Cu₃TiO₄ is known to have a band gap of approximately 2.15 eV.

Ti0.75Zr0.25 has a band gap of 0 eV. It is a metal.